Reported measurements

Task: give the experimental result for Se (trigonal, A1 mode).
Answer: highest zone-centre phonon 29.5 meV